Values from experiment

Mo6Se8Yb1.2 (R-3, Mo6PbS8 type) | experimental | superconducting temperature 6.2 K